Sr (enthalpy of formation of gaseous atoms at 298 K, 298 K) | experimental | cohesive energy 164 kJ/mol
Sc (sublimation enthalpy to atoms) | experimental | cohesive energy 378 kJ/mol
Tm (P63/mmc, hcp, enthalpy of sublimation) | experimental | cohesive energy 232 kJ/mol
Ru (P63/mmc, hcp, heat of atomization at 298 K, 298 K) | experimental | cohesive energy 670 kJ/mol
Si (sublimation enthalpy to atoms at 298 K, 298 K) | experimental | cohesive energy 456 kJ/mol
Sb (rhombohedral) | experimental | cohesive energy 260 kJ/mol
Rb (enthalpy of atomization from standard state, 298 K) | experimental | cohesive energy 81 kJ/mol
Na (sublimation enthalpy) | experimental | cohesive energy 108 kJ/mol
Rb (enthalpy of formation of monatomic gas at 298 K, 298 K) | experimental | cohesive energy 81 kJ/mol
Cs (Im-3m, bcc) | experimental | cohesive energy 76 kJ/mol
Cu (standard enthalpy of atomization at 298 K, 298 K) | experimental | cohesive energy 338 kJ/mol
Rb (enthalpy of atomization to monatomic gas at 298 K, 298 K) | experimental | cohesive energy 81 kJ/mol
Re (heat of sublimation at 25 C, 298 K) | experimental | cohesive energy 779 kJ/mol
S (enthalpy of atomisation) | experimental | cohesive energy 279 kJ/mol